Q: What piezoelectric coefficient e33 has been measured for AlN (film, c-axis textured film)?
A: 1.48 C/m².

Task: give the experimental result for AlN (film).
Answer: piezoelectric coefficient e33 1.03 C/m²